lithium aluminide (LiAl)
Gap: 0 eV

argon
Gap: 14.2 eV